{"formula": "SiO2 (quartz)", "source": "measured", "piezoelectric coefficient d25 [pC/N]": -0.73}
{"formula": "HIO3 (sign undetermined)", "source": "measured", "piezoelectric coefficient d25 [pC/N]": 15}